Values from experiment

Researchers measured Ba4Nd7.33Eu2Ti18O54 (ceramic, microwave frequency) and found that its static permittivity is 81.1.

When La3Ta0.5Ga5.3Al0.2O14 (langasite type, along a, 298 K) is measured, the static permittivity is 21.

When TiO2 (tetragonal, at 23 GHz, in the basal plane, 77 K) is measured, the static permittivity is 121.

When Al2O3 (sapphire, approximate, microwave, in the basal plane) is measured, the static permittivity is 9.4.

When MgAl2O4 (ceramic, spinel, microwave frequency, sintered at 1460 C) is measured, the static permittivity is 8.75.

Researchers measured ZnTe (clamped, high frequency) and found that its static permittivity is 10.1.

Researchers measured SmTi0.5W0.5O4 (ceramic, scheelite, microwave frequency) and found that its static permittivity is 21.5.

When CdS (unclamped, at 10 kHz, along c, 77 K) is measured, the static permittivity is 9.48.

When Al2O3 (ceramic, 99.5% alumina) is measured, the static permittivity is 9.8.

When PbZn0.31Nb0.62Ti0.07O3 (rhombohedral perovskite, constant stress, poled along [011], along [011]) is measured, the static permittivity is 3180.

Researchers measured LiNbO3 (Z-cut, clamped, along c) and found that its static permittivity is 29.

Researchers measured SiO2 (quartz, along a, 298 K) and found that its static permittivity is 4.5.

Researchers measured ZrO2 (film) and found that its static permittivity is 20.

Researchers measured Si (approximate, rounded value) and found that its static permittivity is 12.

When Al2O3 (ceramic, typical microwave substrate ceramic) is measured, the static permittivity is 9.8.

When CaNb2O6 (eps11 component, 5 to 500 kHz, along a, 298 K) is measured, the static permittivity is 22.8.

Researchers measured GaN (300 K) and found that its static permittivity is 10.

When (CaTiO3)0.65(SmAlO3)0.35 (ceramic, perovskite, at microwave frequency) is measured, the static permittivity is 41.

When (K0.44Na0.52Li0.04)(Nb0.86Ta0.10Sb0.04)O3 (film, at 1 MHz, aerosol-deposited on zirconia substrate, postannealed at 1000 C) is measured, the static permittivity is 439.

Researchers measured S (3 to 10 GHz, 293 K) and found that its static permittivity is 3.4.

When Ba0.5Sr0.5TiO3 (film, average over 1-20 GHz, annealed film on (100) LaAlO3) is measured, the static permittivity is 1500.

When La0.9Sr0.1Al0.9Ti0.1O3 (ceramic, at 10 GHz) is measured, the static permittivity is 25.1.

Researchers measured K0.45Sr0.55La0.03Nb1.64O4.92 (composition is that of the melt, along c, 298 K) and found that its static permittivity is 380.

Researchers measured BN (polycrystal, CVD, 293 K) and found that its static permittivity is 4.4.